{"formula": "Sm2Si2O7 (powder, orthorhombic P212121)", "source": "experimental", "unit cell": "a = 5.384 Å, b = 12.85 Å"}